Tricesium bismuthide is a semiconductor. Its band gap is 0.5 eV.

Bi6Tl3 is a metal (Eg = 0 eV).